Ir3Si5 (Eg = 1.2 eV) is a semiconductor. The valence and conduction bands of Ce6Si4S17 are separated by 2.56 eV. OsSi has a 0.34 eV band gap. Ge0.8Si0.2's band gap is approximately 0.86 eV.